formula	thermal conductivity (lab-measured) [W/(m K)]
Sn (273 to 303 K)	63
Cr (298 K)	96
C (polycrystal, graphite, pyrolytic graphite, highly oriented, along c)	0.84
Ca0.076Zr0.924O1.924 (ceramic, 400 K)	2.2